As measured, NH4MnPO4(H2O) (orthorhombic) is found to have a density of 2.49 g/cm³.

As measured, Na2Ca2Si3O9 (trigonal) is found to have a density of 2.809 g/cm³.

AgI was studied experimentally, and its density equals 5.62 g/cm³.

As measured, Ca3Er2Sn3S12 (hexagonal, calculated from lattice parameters) is found to have a density of 4.51 g/cm³.

As measured, SiC (ceramic, commercial tile, bulk density) is found to have a density of 3.15 g/cm³.

As measured, Rb0.69Pb3.68Bi11.31Se21 (monoclinic, calculated from X-ray cell) is found to have a density of 7.384 g/cm³.

CsI (Pm-3m) was studied experimentally, and its density equals 4.53 g/cm³.

As measured, TcAl6 is found to have a density of 3.83 g/cm³.

As measured, Cu2HgSiS4 (Pmn21, wurtz-stannite, 300 K) is found to have a density of 5.218 g/cm³.

As measured, KNbO3 (Amm2, orthorhombic perovskite) is found to have a density of 4.62 g/cm³.

PbCO3 was studied experimentally, and its density equals 6.61 g/cm³.

As measured, B2O3 (amorphous, 298 K) is found to have a density of 1.81 g/cm³.

As measured, KSCN (298 K) is found to have a density of 1.88 g/cm³.

Na2Hg3Sn2Se8 (tetragonal, calculated from X-ray cell) was studied experimentally, and its density equals 5.854 g/cm³.

Ba2NaNb5O15 was studied experimentally, and its density equals 5.41 g/cm³.

FeSn(OH)6 (natanite) was studied experimentally, and its density equals 3.83 g/cm³.